Measured properties

composition	static permittivity (measured)
K0.38Na0.58Li0.04Nb0.91Ta0.05Sb0.04O3 (at 1 kHz)	1330
Pb0.75Ca0.25TiO3 (ceramic, poled, constant stress, along poling axis, 298 K)	163
SiO2 (α-quartz, constant stress (unclamped), along c)	4.6
LiNbO3 (clamped, Z-cut, along c)	29